Experiments find that Nb3Pt (Pm-3n, polycrystal, W3O type (cP8)) has a unit cell of a = 5.154 Å.
Experiment gives FeOCl (FeOCl type, 78 K) a unit cell of a = 3.767 Å, b = 7.873 Å, c = 3.296 Å.
Experiments find that Ti (hexagonal, 293 K) has a unit cell of a = 2.95 Å, c = 4.68 Å.
Experiment gives KSr4(BO3)3 (powder) a unit cell of a = 11.025 Å, b = 11.977 Å, c = 6.872 Å.
Experiment gives Pa (I4/mmm, body-centred tetragonal, 291 K) a unit cell of c = 3.24 Å.
Experiment gives AuCu (P4/mmm, L1_0, small primitive tetragonal cell) a unit cell of a = 2.82 Å.
Experiment gives TiP2O7 (Pa-3, K6_1) a unit cell of a = 7.8 Å.
Experiment gives DyCo3B2 (P6/mmm, 298 K) a unit cell of a = 5.031 Å.
Experiments find that EuSO4 (BaSO4 type) has a unit cell of b = 5.37 Å, c = 6.9 Å.
Experiment gives CaFe2O4 (Pnam setting, third of three reports) a unit cell of a = 9.23 Å, b = 10.705 Å, c = 3.024 Å.
Experiments find that TaCo2 (β, f.c.c.) has a unit cell of a = 6.729 Å.
Experiments find that Na3AlF6 (powder, monoclinic, precipitated at Na:Al:F = 3:1:6) has a unit cell of a = 5.416 Å, b = 5.573 Å, c = 7.759 Å.